compound	heat of fusion (measured) [kcal/mol]
H3PO4	3.2
H2S (I)	0.568
POF3	3.6
Na	0.62
Pr	1.646
ReOF5	1.2
V	5.46
CaSiO3 (high-temperature form (SOL-B))	13.4